- PbMoO4: elastic constant C16 (experimental) 14 GPa